Experimental results

| compound | thermal conductivity [W/(m K)], experimental |
|---|---|
| UN (1273 K) | 15 |
| BN (hexagonal, pyrolytic BN, along a, 1118 K) | 71.1 |
| Fe (573 K) | 56.6 |
| SiC (ceramic, α, ceramic of density 3.14 g/cm3, 293 K) | 87 |